By experiment, one obtains for Pt (film, at 431 nm, fired-on layer) a refractive index of 1.41.
Measurements on RbH2AsO4 (at 546 nm, tetragonal I, in the basal plane, 298 K) yield a refractive index of 1.559.
Measurements on CaCuSiO4(H2O) (P21/c, at 589 nm, stringhamite, middle principal value) yield a refractive index of 1.717.
By experiment, one obtains for Te (at 4000 nm, least principal value) a refractive index of 4.93.
By experiment, one obtains for MnAl(PO4)(OH)2(H2O) (at 589 nm, eosphorite, middle principal value) a refractive index of 1.648.
By experiment, one obtains for CaCO3 (at 589 nm, aragonite, least principal value) a refractive index of 1.53.
Measurements on CaAl3(PO4)2(OH)5(H2O) (at 589 nm, crandallite, triclinic dimorph, greatest principal value) yield a refractive index of 1.615.
By experiment, one obtains for PbSO4 (at 589 nm, anglesite, least principal value, 473 K) a refractive index of 1.8726.
Measurements on Na2SO4(H2O)10 (P21/c, at 589 nm, mirabilite, least principal value, 298 K) yield a refractive index of 1.394.
Measurements on K2ZrSi3O9(H2O) (P21/c, at 589 nm, kostylevite, middle principal value) yield a refractive index of 1.598.
Measurements on Si2N2O (at 589 nm, sinoite, least principal value) yield a refractive index of 1.74.
By experiment, one obtains for K0.95Li0.05Ta0.22Nb0.78O3 (at 633 nm, tetragonal, in the basal plane, 298 K) a refractive index of 2.3002.
By experiment, one obtains for PbFe2(AsO4)2(OH)2 (at 589 nm, carminite, natural mineral, Cornwall, least principal value) a refractive index of 2.05.
Measurements on PbCO3 (at 687 nm, cerussite, least principal value) yield a refractive index of 1.7915.
Measurements on H2O (at 670.8 nm, ice, hexagonal, in the basal plane, 268.65 to 272.15 K) yield a refractive index of 1.3069.
By experiment, one obtains for Mg0.032Fe1.968SiO4 (Pnma, at 589 nm, olivine, middle principal value) a refractive index of 1.864.
By experiment, one obtains for NaF (at 546 nm, 293 K) a refractive index of 1.3264.
By experiment, one obtains for Al(OH)3 (powder, gibbsite, mean index, typical commercial Bayer product) a refractive index of 1.57.
Measurements on SiO2 (at 589 nm, tridymite M (monoclinic), natural, middle principal value) yield a refractive index of 1.478.
By experiment, one obtains for TiO2 (film, at 450 nm, substrate at 300 C) a refractive index of 2.53.
By experiment, one obtains for Al2Si4O10(OH)2 (at 589 nm, pyrophyllite, greatest principal value) a refractive index of 1.601.
By experiment, one obtains for CdTe (at 24800 nm) a refractive index of 2.5801.
By experiment, one obtains for TiO2 (P42/mnm, at 671 nm, rutile, natural crystal, relative to air, in the basal plane) a refractive index of 2.5671.
Measurements on Be2BO3(OH) (at 589 nm, hambergite, greatest principal value) yield a refractive index of 1.6311.